Laboratory data

## V3Ir (Pm-3n, A15)
Measured results
Debye temperature: 445 K

## RbI (Fm-3m, NaCl type, calorimetric)
Measured results
Debye temperature: 106 K

## B (fitted to heat capacity near half the Dulong-Petit value, calorimetric)
Measured results
Debye temperature: 1250 K

## Tc
Measured results
Debye temperature: 450 K

## InP (F-43m, sphalerite, from heat capacity at the stated temperature, calorimetric, 140 K)
Measured results
Debye temperature: 412 K

## Pt (at T about half the Debye temperature, calorimetric)
Measured results
Debye temperature: 225 K

## Hf (calorimetric, 4.62 K)
Measured results
Debye temperature: 262 K

## TaC0.93 (Fm-3m, B1 (NaCl type), calorimetric)
Measured results
Debye temperature: 483 K

## LiI (elastic)
Measured results
Debye temperature: 176 K

## Al (Fm-3m, fcc)
Measured results
Debye temperature: 423 K

## Sn (derived from measured sound speeds, elastic)
Measured results
Debye temperature: 185 K

## Nb0.6Mo0.4 (Im-3m, bcc, calorimetric)
Measured results
Debye temperature: 371 K